formula & method & defect level below the conduction band [eV] \\
\hline
SiC (film, 6H, tentative assignment, one of inequivalent sites, N-doped epitaxial layer, irradiated or implanted, for Si vacancy) & experiment & 0.64 \\
Si (0/- transition, hydrogenated Ag-doped p-Si, for AgH1 complex) & experiment & 0.45 \\
Si (S2+ centre, for S2 pair) & experiment & 0.37 \\
GaP (isoelectronic electron trap, nearest-neighbour Zn-O pair, binding energy, for Zn-O complex) & experiment & 0.3 \\
InP (deep acceptor, Fe3+/Fe2+, for Fe) & experiment & 0.56 \\
GaP (donor, for Te, 10 K) & experiment & 0.0898 \\
SiO2 (amorphous, film, donor (hole trap), +1/0, for O vacancy) & experiment & 7 \\
Si (donor, interstitial Mn, substitutional B, for Mn-B pair) & experiment & 0.55 \\
SiC (P63mc, 6H, donor, cubic site, approximate, P-implanted epilayer, for P) & experiment & 0.11 \\
SiC (donor, for N) & experiment & 0.08 \\
C (diamond, donor, single substitutional site, approximate, for N) & experiment & 1.7 \\
Si (donor, for Tm) & experiment & 0.29 \\